Values from experiment

compound, source, thermal conductivity [W/(m K)]
"Y2.7Yb0.3Ga5O12 (garnet, 10 at% Yb-doped)", measured, 3.47
"MgAl2O4 (Fd-3m, ceramic, spinel, 873 K)", measured, 8
Pb (600 K), measured, 31
"Nb2Be17 (polycrystal, 1700 K)", measured, 33.7